composition & method & unit cell \\
\hline
La0.8Ca0.2Cr0.9Co0.1O3 (powder, orthorhombic perovskite) & experiment & a = 5.52 Å, b = 7.79 Å, c = 5.55 Å \\